Laboratory data

When Fe3O4 (Fd-3m, magnetite, inverse spinel, isothermal, equation of state) is measured, the pressure derivative of the bulk modulus is 5.2.
When Cs2SO4 is measured, the pressure derivative of the bulk modulus is 5.1.